composition, source, work function [eV]
"HfO2 (activated, Richardson constant 0.49, 1500 to 1900 K)", measured, 2.8
Cu (measured in UHV), measured, 4.5